| compound | unit cell, experimental |
|---|---|
| UGaIr (P-62m, Fe2P type) | c = 3.935 Å |
| TlDySe2 (R-3m, α-NaFeO2 type) | c = 23.08 Å |
| Na5IO6 (monoclinic) | a = 5.763 Å, b = 9.789 Å, c = 5.659 Å |
| Te (spiral) | a = 4.45 Å |